Task: give the experimental result for (NH4)2VF5(H2O) (K2PtCl6 type).
Answer: unit cell a = 8.42 Å

Q: What unit cell has been measured for CdV2O6?
A: a = 9.794 Å, b = 3.616 Å, c = 7.018 Å.

Task: give the experimental result for MnSb2O4 (PbPb2O4 type).
Answer: unit cell a = 8.703 Å, c = 5.992 Å

Task: give the experimental result for Sr3In(PO4)3 (I-43d, powder, eulytite).
Answer: unit cell a = 10.072 Å